RhAs₂'s bandgap is about 1.15 eV.

ScRh₂ has no bandgap: it is a metal.